When U (sintered, 99.9% U-238, 773 K) is measured, the thermal conductivity is 30.3 W/(m K).
When CaF2 (fluorite, 366 K) is measured, the thermal conductivity is 7.56 W/(m K).
When Se (293 K) is measured, the thermal conductivity is 2.5 W/(m K).
When W (573 K) is measured, the thermal conductivity is 139 W/(m K).
Researchers measured La (100 K) and found that its thermal conductivity is 10 W/(m K).
Researchers measured Ti3GeC2 (312 MAX phase, 298 K) and found that its thermal conductivity is 38 W/(m K).
Researchers measured TiC0.96 (lattice part, 298 K) and found that its thermal conductivity is 7.05 W/(m K).
Researchers measured LaNi5 (bulk) and found that its thermal conductivity is 12.5 W/(m K).
When MgAl2O4 (ceramic, spinel, 373 K) is measured, the thermal conductivity is 15.07 W/(m K).
Researchers measured KBr (100 K) and found that its thermal conductivity is 12 W/(m K).
When C (monolayer, graphene, suspended CVD graphene, in the basal plane, 500 K) is measured, the thermal conductivity is 1400 W/(m K).
Researchers measured MgO and found that its thermal conductivity is 47 W/(m K).
When V (polycrystal, 973.2 K) is measured, the thermal conductivity is 38 W/(m K).
When BeO (ceramic, α, 99.5% BeO, 2.90 g/cm3, 293 K) is measured, the thermal conductivity is 280 W/(m K).
Researchers measured Sb (from fitted correlation, 298 K) and found that its thermal conductivity is 25.12 W/(m K).
When ZrO2 (typical value, 1473.2 K) is measured, the thermal conductivity is 2.2 W/(m K).